formula	quadrupole splitting (measured) [mm/s]
NaSnF3 (for Sn)	1.83
Fe0.942C0.058 (martensite, Fe nearest neighbour to octahedral C, for Fe, 298 K)	0.19
FeGe (C2/m, monoclinic (CoGe type), 2a site, printed negative, for Fe, 20 K)	0.03
Mg0.676Fe0.521Al1.773Ti0.018O4 (Fd-3m, spinel, Fe2+, from a fitted continuous distribution of splittings, for Fe, 220 K)	1.94
BiFeO3 (ceramic, rhombohedral, sextet 1, magnetically ordered, for Fe, 298 K)	0.3353
Fe2Mo (hexagonal Laves, for Fe, 298 K)	0.16
YSr2Cu2.9Fe0.1O7 (doublet III, octahedral Fe on Cu(1) site; oxygen content nominal, for Fe, 298 K)	0.36
SnS (for Sn)	0.89